Values from experiment

GaAs (cubic, 298 K) was studied experimentally, and its elastic constant C11 equals 118 GPa.